Values from experiment

[lab-measured] Pb2MoO5: melting point = 950 °C
[lab-measured] Ni2Si (θ (hP6)): melting point = 1306 °C
[lab-measured] TlBr0.4Cl0.6 (solid solution, melting minimum): melting point = 423 °C
[lab-measured] HIO4(H2O)2 (monoclinic): melting point = 122 °C